Laboratory data

Experiments find that Na2Al2Si3O10(H2O)2 (at 589 nm, natrolite, least principal value, 298 K) has a refractive index of 1.5.
Experiment gives C (Fd-3m, at 656.3 nm, diamond, 293 K) a refractive index of 2.4.
Experiments find that LiAlSi2O6 (at 589 nm, β-spodumene, along c) has a refractive index of 1.5.
Experiment gives NH4In(SO4)2(H2O)12 (at 589 nm) a refractive index of 1.5.